Laboratory data

- TiO2 (I41/amd, at 589 nm, anatase, natural mineral): refractive index (lab-measured) 2.6
- Ca2SiO4 (P21/c, at 589 nm, larnite, greatest principal value): refractive index (lab-measured) 1.7
- Na2SO4 (at 589 nm, thenardite): refractive index (lab-measured) 1.5
- BaF2 (at 4000 nm, 298 K): refractive index (lab-measured) 1.5
- MgSiO3 (at 589 nm): refractive index (lab-measured) 1.6
- Mg6Cr2(CO3)(OH)16(H2O)4 (R-3m, at 589 nm, stichtite, in the basal plane): refractive index (lab-measured) 1.5
- SiO2 (amorphous, at 578 nm, fused silica, 744 K): refractive index (lab-measured) 1.5
- LiYF4 (I41/a, approximate, about 2% Nd-doped, along c): refractive index (lab-measured) 1.5
- NaF (at 707 nm): refractive index (lab-measured) 1.3
- Y3Al5O12 (ceramic, at 1064 nm, garnet): refractive index (lab-measured) 1.8
- C (diamond, average index): refractive index (lab-measured) 2.4
- CaAl2Si7O18(H2O)6 (at 589 nm, heulandite, greatest principal value): refractive index (lab-measured) 1.5
- ZnS (average over directions): refractive index (lab-measured) 2.4
- TlBr0.457I0.543 (at 690.7 nm, 288 K): refractive index (lab-measured) 2.5
- Si (at 632.8 nm): refractive index (lab-measured) 3.9
- Ca3Fe2Si3O12 (Ia-3d, at 589 nm, andradite garnet, cubic): refractive index (lab-measured) 1.9
- ZnGa2O4 (Fd-3m, at 600 nm, spinel): refractive index (lab-measured) 1.9
- CaSO4(H2O)2 (at 589 nm, gypsum, middle principal value): refractive index (lab-measured) 1.5
- KHCO3 (at 589 nm, least principal value, 298 K): refractive index (lab-measured) 1.4
- PbMoO4 (at 633 nm): refractive index (lab-measured) 2.3
- CaAs2O6 (at 589 nm, least principal value): refractive index (lab-measured) 1.6
- NaCl (at 2700 nm): refractive index (lab-measured) 1.5
- PbTe (Fm-3m, rock-salt, near infrared): refractive index (lab-measured) 5.7
- Ca(IO3)2 (P21/c, at 589 nm, lautarite, least principal value): refractive index (lab-measured) 1.8